Laboratory data

By experiment, one obtains for HfO2 (4s, for Hf) a core-level binding energy of 538 eV. Measurements on Ca (2s, relative to Fermi level, for Ca) yield a core-level binding energy of 438.4 eV. By experiment, one obtains for Si (2p, relative to Au 4f7/2 at 83.8 eV, for Si) a core-level binding energy of 99.4 eV. By experiment, one obtains for Hf0.37Ti0.75O2 (film, 4f7/2, PEALD film with C and Cl residue, for Hf, 298 K) a core-level binding energy of 17.43 eV. By experiment, one obtains for Al2O3 (film, Al 2p3/2, thin oxide film on NiAl(110), for Al) a core-level binding energy of 74.91 eV. Measurements on SrMn0.98Fe0.02O3 (P63/mmc, powder, hexagonal, 2p3/2, Mn3+ component, for Mn) yield a core-level binding energy of 642.1 eV. Measurements on Te (3d5/2, for Te) yield a core-level binding energy of 572.5 eV. By experiment, one obtains for W (5s, for W) a core-level binding energy of 75.6 eV. Measurements on Hf (4p1/2, for Hf) yield a core-level binding energy of 438.2 eV. By experiment, one obtains for Na3PdF6 (1s, first of two components, for F) a core-level binding energy of 685.3 eV. By experiment, one obtains for ZnSe (Zn 3d, for Zn) a core-level binding energy of 10.65 eV. By experiment, one obtains for Re (3d5/2, for Re) a core-level binding energy of 1883 eV.